{"formula": "Co2Ge (hexagonal)", "source": "lab-measured", "density [g/cm³]": 8.9}
{"formula": "Fe (473 K)", "source": "lab-measured", "density [g/cm³]": 7.8}
{"formula": "WS2 (tungstenite)", "source": "lab-measured", "density [g/cm³]": 7.8}
{"formula": "Y2O3 (cubic, Mn2O3 type)", "source": "lab-measured", "density [g/cm³]": 5}